Researchers measured CdTe (F-43m, zinc-blende) and found that its unit cell is a = 6.486 Å.
When GdSr2RuCu2O8 (powder, annealed in O2 at 1060 C for three days) is measured, the unit cell is c = 11.576 Å.
When UAl2 (Fd-3m, Cu2Mg type) is measured, the unit cell is a = 7.811 Å.
Researchers measured Cu3AsSe4 (I-42d) and found that its unit cell is c = 10.966 Å.
When PdPu (FeB type) is measured, the unit cell is a = 7.036 Å, b = 4.55 Å, c = 5.663 Å.
Researchers measured Al2TiO5 (pseudobrookite) and found that its unit cell is a = 9.429 Å, b = 9.636 Å, c = 3.591 Å.
Researchers measured Cr5Ge3 (I4/mcm, D8_m (W5Si3 type)) and found that its unit cell is a = 9.41 Å, c = 4.783 Å.
Researchers measured FeSb (hexagonal) and found that its unit cell is c = 5.13 Å.
Researchers measured Ba2MnS3 (K2AgI3 type, 298 K) and found that its unit cell is a = 8.814 Å, b = 4.302 Å, c = 17.048 Å.
When (NH4)4NpF8 is measured, the unit cell is a = 13.054 Å, b = 6.681 Å, c = 13.676 Å.
When NaSm3GeS7 (hexagonal, 100 K) is measured, the unit cell is a = 9.937 Å, c = 5.802 Å.
When LiBi (P4/mmm, CuAu (L1_0) type, room-temperature modification, 2-atom tetragonal cell) is measured, the unit cell is a = 3.368 Å, c = 4.256 Å.
Researchers measured InLa3 (Pm-3m, L1_2) and found that its unit cell is a = 5.07 Å.
Researchers measured Mg2Pb (300 K) and found that its unit cell is a = 6.836 Å.
Researchers measured (NH4)7Pu6F31 (R-3, Na7Zr6F31 type) and found that its unit cell is a = 15.18 Å, c = 10.36 Å.
When Gd2Fe16Cu (R-3m, powder, rhombohedral) is measured, the unit cell is a = 8.534 Å, c = 12.433 Å.
When TiSi is measured, the unit cell is a = 3.611 Å, b = 4.96 Å.
When FeCO3 (R-3c, siderite) is measured, the unit cell is a = 4.68 Å, c = 15.26 Å.
Researchers measured In4CdI6 (P4/mnc, Tl4HgBr6 type) and found that its unit cell is a = 9.06 Å, c = 9.754 Å.
Researchers measured CdY4S7 (Y5S7 type) and found that its unit cell is c = 11.49 Å.
When Na2NiTiO4 (R-3m, NaFeO2 type) is measured, the unit cell is a = 3 Å, c = 16.05 Å.
Researchers measured BiVO4 (clinobisvanite, I2/a setting) and found that its unit cell is a = 5.186 Å, b = 11.708 Å, c = 5.1 Å.
When Fe3C (orthorhombic cementite) is measured, the unit cell is a = 5.06 Å, b = 6.74 Å, c = 4.5 Å.
Researchers measured Ca2Al2SiO7 (cubic) and found that its unit cell is a = 14.58 Å.